Measured properties

formula	Seebeck coefficient (experimental) [μV/K]
Pt (absolute thermopower, smoothed reference values, 1473 K)	-23.99
Ir (Fm-3m, fcc, 273 K)	1.2
CuCr2Se4 (Fd-3m, polycrystal, spinel, hot-pressed, >90% dense, 298 K)	25
Sm (300 K)	1.2
ZnO (P63mc, film, 2.6e+19 carriers per cm³, wurtzite, n-type, Al-doped, on SrTiO3, deposited at 400 C, carrier density at 300 K, 600 K)	-163
Ti (polycrystal, 80 K)	-3
Ce (300 K)	6.2
Ti6O (800 K)	-8.2
Ge0.3Si0.7 (p-type, 1.8e20 cm-3 B, 1173 K)	275
SrTiO3 (Pm-3m, 9e+19 carriers per cm³, cubic perovskite, undoped, carrier density approximate, 300 K)	-380
Tl2Ba2CaCu2O8 (Tl-2212, approximate value, along c, 298 K)	30
TaN	-1
Al67.8Pd22.2Re10.0 (icosahedral quasicrystal, 298 K)	95
La2C3 (293 K)	-1.9
Co2B (290 K)	-27
Ge0.3Si0.7 (p-type, 1.8e20 cm-3 B, 973 K)	244
HoB12 (polycrystal, sintered, 14 to 20% porosity, 300 K)	-3.3
Tl2Ba2Ca0.8Y0.2Cu2O8 (ceramic, Tl-2212, nominal cations, 300 K)	19
Y (polycrystal, 90 K)	-5
Ge0.3Si0.7 (1.8e+20 carriers per cm³, p-type, B-doped, 1173 K)	275
Ge0.84Mn0.1Sb0.06Te (9.1e+20 carriers per cm³, p-type, nominal composition, 298 K)	109.99
NbB2 (annealed, 300 K)	-1.2
TiC0.988	-12.5
Sr (500 K)	4.2
V5O9 (metallic phase, above the metal-insulator transition)	-20
Cu3Pt (Pm-3m, ordered L1_2, 298 K)	-5
Bi2Te3 (film, 9.5e+20 carriers per cm³, n-type, sputtered layered-structure film, 298 K)	-70
U (500 K)	11
Cu3SbSe4 (1e+19 carriers per cm³, p-type, 300 K)	200
Cu2S (2.2e+19 carriers per cm³, p-type, undoped, 300 K)	267
Zn (along c, 473 K)	2
Cr (373 K)	17